Reported measurements

Task: give the experimental result for Si (p-type, with Al).
Answer: Schottky barrier for holes 0.5 eV

Q: What Schottky barrier for holes has been measured for Si (p-type, with RhSi)?
A: 0.33 eV.

Task: give the experimental result for SiC (P63mc, 6H, p-type, with Al).
Answer: Schottky barrier for holes 1.4 eV

Q: What Schottky barrier for holes has been measured for ZnSe (interface Fermi level above valence band maximum, with Al)?
A: 1.9 eV.

Task: give the experimental result for Si (p-type, with WSi2).
Answer: Schottky barrier for holes 0.43 eV